Q: What unit cell has been measured for FeAl2(SO4)4(H2O)22 (halotrichite)?
A: a = 6.179 Å, b = 24.29 Å.

Q: What unit cell has been measured for Ag2Te (cubic (I), 1098 K)?
A: a = 5.29 Å.

Task: give the experimental result for AgGaGeSe4 (tetragonal, solid solution, 50 mol% GeSe2 in AgGaSe2, 550 C sample).
Answer: unit cell a = 5.816 Å, c = 10.374 Å

Q: What unit cell has been measured for NaScMn(SO4)3 (R-3, powder, rhombohedral)?
A: a = 8.715 Å, c = 22.596 Å.

Q: What unit cell has been measured for IrBr3 (AlCl3 type)?
A: a = 6.3 Å, b = 10.98 Å, c = 6.34 Å.

Task: give the experimental result for LiMnTiO4 (spinel, Li on tetrahedral sites).
Answer: unit cell a = 8.3 Å

Task: give the experimental result for PdB2O4 (I-42d, CuB2O4 type).
Answer: unit cell a = 11.675 Å, c = 5.703 Å

Task: give the experimental result for ZnGa2Se4 (tetragonal).
Answer: unit cell c = 11.03 Å

Q: What unit cell has been measured for Pr2SnSe5 (tetragonal)?
A: c = 8.47 Å.

Task: give the experimental result for Co64V15Si7Al14 (Fm-3m, powder, L2_1, 298 K).
Answer: unit cell a = 5.709 Å

Q: What unit cell has been measured for Fe1.5Mn0.5Nb (P63/mmc, powder, C14, nominal composition, second phase present)?
A: a = 4.847 Å, c = 7.908 Å.

Q: What unit cell has been measured for Pb3O2(SO4) (α)?
A: a = 7.168 Å, b = 5.771 Å, c = 8.036 Å.

Q: What unit cell has been measured for CuGeO3?
A: a = 4.81 Å, b = 8.47 Å, c = 2.94 Å.

Q: What unit cell has been measured for ZnFe2O4 (Fd-3m, spinel, formed by heating natural sphalerite in air, 948 K)?
A: a = 8.485 Å.

Task: give the experimental result for Ge (cubic).
Answer: unit cell a = 5.62 Å

Q: What unit cell has been measured for Ca1.14Fe0.86SiO4 (olivine)?
A: a = 4.892 Å, b = 11.18 Å, c = 6.469 Å.

Task: give the experimental result for Fe (Im-3m, δ, bcc, 1809 K).
Answer: unit cell a = 2.941 Å

Task: give the experimental result for Cs2MnF4 (I4/mmm, K2NiF4 type).
Answer: unit cell a = 4.31 Å, c = 14.63 Å

Task: give the experimental result for K2MgF4 (I4/mmm, K2MgF4 type).
Answer: unit cell a = 3.955 Å

Q: What unit cell has been measured for Sn3O2(OH)2 (hydroromarchite)?
A: a = 7.98 Å, c = 9.17 Å.

Q: What unit cell has been measured for NpN (Fm-3m, NaCl type)?
A: a = 4.89 Å.

Task: give the experimental result for Gd3Ni7B2 (P63/mmc, 298 K).
Answer: unit cell c = 14.26 Å

Q: What unit cell has been measured for CuCr2Se4 (Fd-3m, spinel)?
A: a = 10.337 Å.

Task: give the experimental result for RbTiI3 (powder, distorted BaNiO3 type, 293 K).
Answer: unit cell a = 14.024 Å, c = 6.796 Å

Task: give the experimental result for Na6YbSc(Si2O7)2 (P63, hexagonal).
Answer: unit cell a = 10.726 Å, c = 13.491 Å

Task: give the experimental result for Cu2Pb10.7Sb15.3S35 (tintinaite).
Answer: unit cell a = 22.3 Å, b = 34 Å, c = 4.04 Å

Task: give the experimental result for KGaAs2O7 (triclinic).
Answer: unit cell a = 6.271 Å, b = 6.376 Å, c = 8.169 Å

Task: give the experimental result for Ti (hcp).
Answer: unit cell a = 2.953 Å

Q: What unit cell has been measured for Cu0.5Fe0.9Rh1.6S4 (spinel)?
A: a = 9.82 Å.

Q: What unit cell has been measured for Mg2Y (P63/mmc, MgZn2 type)?
A: a = 6.037 Å.

Q: What unit cell has been measured for HgSO4?
A: a = 4.815 Å, b = 6.575 Å, c = 4.781 Å.

Task: give the experimental result for Gd3Ba5Cu8O18.
Answer: unit cell a = 3.851 Å, b = 3.877 Å, c = 31.12 Å